Experimental results

## YC2 (I4/mmm, CaC2 type, body-centered tetragonal)
Experimental results
superconducting temperature: 3.75 K

## AlSr2Ca4Cu5O13 (Al-1245, synthesised under high pressure)
Experimental results
superconducting temperature: 83 K

## Mo (approximate, rounded value)
Experimental results
superconducting temperature: 1 K

## MoRe4 (I-43m, alpha-Mn type, cI58)
Experimental results
superconducting temperature: 7.85 K

## LiTi2O4 (Fd-3m, spinel)
Experimental results
superconducting temperature: 12.6 K

## La (β)
Experimental results
superconducting temperature: 6.3 K

## CaTl3 (Pm-3m, L1_2)
Experimental results
superconducting temperature: 2.04 K

## Sn1.5Mo6Se8 (Chevrel phase, rhombohedral)
Experimental results
superconducting temperature: 4.8 K

## URu2Si2 (I4/mmm, ThCr2Si2 type)
Experimental results
superconducting temperature: 1.31 K

## NbRh (Pmma, B19)
Experimental results
superconducting temperature: 3 K

## Ba0.6K0.4BiO3 (cubic perovskite, approximate value)
Experimental results
superconducting temperature: 30 K

## BiIn2 (P63/mmc, InNi2 type)
Experimental results
superconducting temperature: 5.6 K

## MoReC2 (cubic)
Experimental results
superconducting temperature: 3.8 K

## Cr3Rh (Pm-3n, A15)
Experimental results
superconducting temperature: 0.072 K

## V0.548Ru0.452 (polycrystal, CsCl type, approximate value)
Experimental results
superconducting temperature: 4 K

## RhBi4 (half of normal resistance lost)
Experimental results
superconducting temperature: 2.2 K